Values from experiment

As measured, NaAl11O17 (β-Al2O3) is found to have a density of 3.2 g/cm³. As measured, In (listed as specific gravity) is found to have a density of 7.3 g/cm³. Cu3GdS3 (monoclinic) was studied experimentally, and its density equals 5.9 g/cm³. As measured, CdYb4S7 (C2/m, monoclinic) is found to have a density of 6.6 g/cm³.